| compound | Young's modulus [GPa], measured |
|---|---|
| LiYF4 (laser rod material) | 76 |
| Ti0.596Nb0.404 (polycrystal, VRH average of measured single-crystal constants) | 87 |
| Ti (α, hcp) | 105 |
| Ca10(PO4)6(OH)2 (ceramic, hydroxyapatite) | 117 |
| Cu (fcc) | 124 |
| Al (polycrystal, 294 K) | 73 |
| Ni (298 K) | 207 |
| Sb (low reliability, 293 K) | 55 |
| Co (α, hcp) | 210 |
| B4C (ceramic, indicative value) | 450 |
| AlN | 340 |
| Al3Ti (I4/mmm, D0_22) | 215 |
| U (α) | 203 |
| Fe (polycrystal, bcc, random grain orientation) | 205 |
| Au | 76 |
| SiO2 (quartz, in the basal plane) | 76 |